SiC (polycrystal, chemical vapor deposited) | measured | microindentation hardness 2600 kgf/mm²